Values from experiment

[experimental] MnZn3 (Pm-3m, Cu3Au type (L1_2), cubic, Curie-Weiss fit above 200 K, for Mn): effective paramagnetic moment = 3.7 μB
[experimental] CoAl2O4 (Fd-3m, spinel, quenched from 1073 K, for Co): effective paramagnetic moment = 4.8 μB
[experimental] La0.79Ca0.21MnO3 (ceramic, Curie-Weiss fit 350-400 K, enhanced by magnetic polarons, for Mn): effective paramagnetic moment = 5.8 μB
[experimental] La2NiO4 (approximate, high-temperature Curie-Weiss region, for Ni): effective paramagnetic moment = 3 μB
[experimental] Mg2VO4 (Fd-3m, spinel, from susceptibility at this temperature; annealed 72 h at 1000 C, for V, 90 K): effective paramagnetic moment = 1.1 μB
[experimental] CsMg0.99Co0.01Cl3 (fit below 25 K, for Co, in the basal plane): effective paramagnetic moment = 3.5 μB
[experimental] YbPd2Si2 (for Yb): effective paramagnetic moment = 4.3 μB
[experimental] HoCo2Ge2 (I4/mmm, for Ho): effective paramagnetic moment = 10 μB
[experimental] HoSb (for Ho): effective paramagnetic moment = 11 μB
[experimental] GdVO3 (from susceptibility below the V ordering temperature, for Gd): effective paramagnetic moment = 7.7 μB
[experimental] Ti5O9 (average per Ti atom, above the transition up to 500 K, temperature-independent term subtracted, for Ti): effective paramagnetic moment = 0.24 μB
[experimental] ErNiSi (Pnma, TiNiSi type, for Er): effective paramagnetic moment = 9.5 μB
[experimental] Co(CN)2 (anhydrous, average over high- and low-spin Co, for Co): effective paramagnetic moment = 3.1 μB
[experimental] Cs3Ti2Cl9 (approximate, does not obey Curie-Weiss law, for Ti, 298 K): effective paramagnetic moment = 1.3 μB
[experimental] TbNiAl2 (Cmcm, polycrystal, MgCuAl2 type, Curie-Weiss fit above 50 K, for Tb): effective paramagnetic moment = 9.4 μB
[experimental] Cr2O3 (for Cr): effective paramagnetic moment = 3.9 μB
[experimental] Au0.9886Mn0.0114 (annealed, fit between T0 and 2T0, enhanced by superparamagnetic clustering, for Mn): effective paramagnetic moment = 7.3 μB
[experimental] CrSO4(H2O)6 (for Cr, 300 K): effective paramagnetic moment = 4.8 μB
[experimental] Co(NH4)2(SO4)2(H2O)6 (from Curie constant, for Co): effective paramagnetic moment = 5 μB
[experimental] Co0.99Ni0.01Sb3 (polycrystal, per Ni, undoped CoSb3 susceptibility subtracted, for Ni): effective paramagnetic moment = 1.7 μB
[experimental] UOS (P4/nmm, PbFCl type, Curie-Weiss fit below 450 K transition, for U): effective paramagnetic moment = 2.8 μB
[experimental] Cs3CuF6 (for Cu): effective paramagnetic moment = 3 μB
[experimental] LaMnSi2 (Cmcm, TbFeSi2 type, for Mn): effective paramagnetic moment = 2.6 μB
[experimental] Ho2O3 (for Ho, 673 K): effective paramagnetic moment = 10 μB
[experimental] MnTiO3 (R-3, trigonal, for Mn): effective paramagnetic moment = 5.9 μB
[experimental] Tb0.2Dy0.8Al2 (average per rare-earth atom): effective paramagnetic moment = 11 μB
[experimental] V2O3 (metallic state, above 550 K, Curie-Weiss fit with constant term, for V, along c): effective paramagnetic moment = 2.7 μB
[experimental] Pr2Fe14B (for Fe): effective paramagnetic moment = 4 μB
[experimental] MnSO4(H2O)5 (triclinic, approximate, for Mn, 147.5 to 294.1 K): effective paramagnetic moment = 5.8 μB
[experimental] K3VF6 (approximate value common to the series, for V, 298 K): effective paramagnetic moment = 2.8 μB
[experimental] Nd2S3 (β, for Nd, 298 K): effective paramagnetic moment = 3.4 μB
[experimental] CoGa0.75Al1.25O4 (Fd-3m, spinel, quenched from 1073 K, for Co): effective paramagnetic moment = 4.8 μB